C (Fd-3m, diamond, natural diamond) | measured | electron mobility 1900 cm²/(V s)
CdSe (hexagonal, 300 K) | measured | electron mobility 600 cm²/(V s)
Si (film, 8e+16 carriers per cm³, n-type, as-deposited sputter epitaxial film on Si(100), Hall) | measured | electron mobility 562 cm²/(V s)
CdTe (4.5e+17 carriers per cm³, n-type, In-diffused under Cd vapor, 300 K) | measured | electron mobility 180 cm²/(V s)
CdSe (intrinsic, 298 K) | measured | electron mobility 800 cm²/(V s)
Pb0.995Sn0.005Te0.847Se0.15I0.003 (Fm-3m, 2.1e+19 carriers per cm³, rock-salt, n-type, iodine-doped, Hall, 298 K) | measured | electron mobility 548 cm²/(V s)
ZnO (film, 3.4e+19 carriers per cm³, Ga-doped, sol-gel dip-coated, argon-annealed) | measured | electron mobility 15.74 cm²/(V s)
InSb (intrinsic, impurity concentration below 1e16 cm-3, 298 K) | measured | electron mobility 78000 cm²/(V s)
GaSb (F-43m, zincblende) | measured | electron mobility 3750 cm²/(V s)
InP | measured | electron mobility 5200 cm²/(V s)
GaN (wurtzite, 298 K) | measured | electron mobility 900 cm²/(V s)
HgTe (300 K) | measured | electron mobility 26500 cm²/(V s)
AgFeSe2 (n-type, no anisotropy, 300 K) | measured | electron mobility 250 cm²/(V s)
Bi12TiO20 (trap-limited, under illumination, dc field 12 kV/cm, drift, 293 K) | measured | electron mobility 0.0031 cm²/(V s)
InP (near-intrinsic impurity level, 500 K) | measured | electron mobility 2000 cm²/(V s)
GaN (film, 4.8e+16 carriers per cm³, n-type, HVPE-grown on sapphire, bulk average, Hall, 298 K) | measured | electron mobility 200 cm²/(V s)
ZnO (film, 2.6e+20 carriers per cm³, Al-doped, dc reactive sputtered at 300 C, Hall) | measured | electron mobility 57 cm²/(V s)
In0.72Ga0.28As0.60P0.40 (film, 2.3e+18 carriers per cm³, Ge-doped n-type LPE layer, nominal composition, Hall, 300 K) | measured | electron mobility 1233 cm²/(V s)
PbTe0.847Se0.15I0.003 (Fm-3m, 1.5e+19 carriers per cm³, rock-salt, n-type, iodine-doped, Hall, 298 K) | measured | electron mobility 123 cm²/(V s)
CuInS2 (3e+16 carriers per cm³, n-type, annealed under minimum S) | measured | electron mobility 200 cm²/(V s)
C (diamond, approximate) | measured | electron mobility 2100 cm²/(V s)
SiO2 (amorphous, 300 K) | measured | electron mobility 20 cm²/(V s)
CdS (film, 2.8e+19 carriers per cm³, 2% In-doped, n-type) | measured | electron mobility 40 cm²/(V s)
In2O3 (film, 2.5e+21 carriers per cm³, Sn-doped, 5-10 at.%, Hall) | measured | electron mobility 33.2 cm²/(V s)